In the laboratory, K2RuCl5(NO) (relative to Ru metal, for Ru, 4.2 K) shows an isomer shift of -0.36 mm/s. In the laboratory, Ca1.5GdTh0.5ZrFe4O12 (Ia-3d, cubic garnet, relative to alpha-Fe, octahedral B site, for Fe) shows an isomer shift of 0.396 mm/s. In the laboratory, Sn2S3 (ottemannite, against SnO2; Sn2+, for Sn, 298 K) shows an isomer shift of 3.48 mm/s. In the laboratory, SnCl4 (relative to SnO2, for Sn) shows an isomer shift of 0.8 mm/s. According to lab measurements, Cu (dilute 119Sn impurity in host metal, relative to alpha-Sn, for Sn, 298 K) has an isomer shift of -0.13 mm/s. According to lab measurements, Fe0.5TiS2 (against Fe metal, for Fe, 300 K) has an isomer shift of 0.79 mm/s. According to lab measurements, SnS (relative to BaSnO3, for Sn, 78 K) has an isomer shift of 3.46 mm/s. According to lab measurements, Fe4(OH)8Cl (green rust GR1, Fe(III) doublet D3, vs alpha-Fe at ambient, for Fe, 78 K) has an isomer shift of 0.47 mm/s. In the laboratory, GdAl2 (dilute 119Sn impurity in host; relative to room-temperature CaSnO3 source, for Sn, 5 K) shows an isomer shift of 1.9 mm/s. In the laboratory, Mg1.678Fe0.273Mn0.016Ca0.021Ti0.001Cr0.018Si1.982Al0.012O6 (orthopyroxene, relative to alpha iron, Fe2+ at M2 site, for Fe, 80 K) shows an isomer shift of 1.26 mm/s. In the laboratory, Na2SnSSe2 (relative to BaSnO3 source at room temperature, for Sn, 77 K) shows an isomer shift of 1.51 mm/s. In the laboratory, Co2SnV (relative to BaSnO3 source at room temperature, for Sn, 293 K) shows an isomer shift of 1.38 mm/s. According to lab measurements, FeS2 (Pnnm, marcasite, relative to metallic Fe, for Fe, 298 K) has an isomer shift of 0.27 mm/s. According to lab measurements, LiFeNi3TeO8 (orthorhombic spinel-derived, tetrahedral A site, against 57Co in Rh, for Fe, 298 K) has an isomer shift of 0.152 mm/s. According to lab measurements, FeO (relative to stainless steel, octahedral Fe2+, includes second-order Doppler shift, for Fe) has an isomer shift of 1.24 mm/s. In the laboratory, K2TeO3 (against 125I/Cu, for Te) shows an isomer shift of 0.14 mm/s.